Experiments find that SiC (P63mc, 6H, in the basal plane, 298 K) has a thermal conductivity of 4.9 W/(cm K). Experiment gives MgAl7O11.5 (spinel, 190.52 K) a thermal conductivity of 0.2 W/(cm K). Experiments find that InAs0.8P0.2 (polycrystal, melt-grown, 1000 K) has a thermal conductivity of 0.06 W/(cm K). Experiment gives SiC (P63mc, 6H, high purity, 150 K) a thermal conductivity of 15 W/(cm K). Experiment gives SiC (P63mc, 1e+17 carriers per cm³, 4H, doped at about 1e17 cm-3, 300 K) a thermal conductivity of 3.7 W/(cm K). Experiment gives Ag (99.999+% pure, recommended value, 70 K) a thermal conductivity of 5 W/(cm K). Experiments find that Si (300 K) has a thermal conductivity of 1.6 W/(cm K). Experiments find that C (P63/mmc, graphite, highest reported value, in the basal plane, 298 K) has a thermal conductivity of 30 W/(cm K). Experiment gives Cu (hard-drawn, 293 K) a thermal conductivity of 3.9 W/(cm K). Experiments find that Fe (purity at least 99.9%, 1200 K) has a thermal conductivity of 0.28 W/(cm K). Experiments find that Ge (high purity, after heating to melting point, 200 K) has a thermal conductivity of 0.95 W/(cm K). Experiments find that ThO2 (1000 K) has a thermal conductivity of 0.038 W/(cm K). Experiment gives MgO (recommended values, 99.96% pure, 200 K) a thermal conductivity of 0.94 W/(cm K). Experiments find that Al2O3 (R-3c, ceramic, corundum, 99.9% pure, 1-6 um grains, 293 K) has a thermal conductivity of 0.39 W/(cm K). Experiment gives Fe (bcc) a thermal conductivity of 0.72 W/(cm K). Experiment gives Fe (99.998+% pure, recommended value, 70 K) a thermal conductivity of 2 W/(cm K).